Zr (hexagonal, 298 K) by measurement -> elastic constant C44 33.4 GPa
SrTiO3 (Pm-3m, cubic perovskite, 298 K) by measurement -> elastic constant C44 124 GPa
Y3Fe5O12 (Ia-3d, garnet) by measurement -> elastic constant C44 76.59 GPa
Nb3Sn (24.5 at.% Sn, ultrasonic, 300 K) by measurement -> elastic constant C44 39.6 GPa